Laboratory data

CeTiO3 (perovskite, complex antiferromagnet) | measured | magnetic order antiferromagnetic
NdRu2Si2 (antiferromagnetic between 10 and 26 K) | measured | magnetic order ferromagnetic
ErVO3 (orthorhombic perovskite) | measured | magnetic order antiferromagnetic
NdRh4B4 (sinusoidally modulated, zero applied field) | measured | magnetic order antiferromagnetic
Mn (noncollinear, below 90 K) | measured | magnetic order antiferromagnetic
Rb2Fe4Se5 (I4/m, iron-vacancy-ordered phase) | measured | magnetic order antiferromagnetic
Nd0.5Ba0.5CoO3 (disordered perovskite) | measured | magnetic order ferromagnetic
Mn3NiN (perovskite) | measured | magnetic order antiferromagnetic
FeMoS2.5 | measured | magnetic order ferromagnetic
Sm2CuO4 (T' structure, order of Cu moments) | measured | magnetic order antiferromagnetic
NH4CoF3 (with weak spontaneous moment) | measured | magnetic order antiferromagnetic
Fe3Se4 (C2/m, Cr3S4 type) | measured | magnetic order ferrimagnetic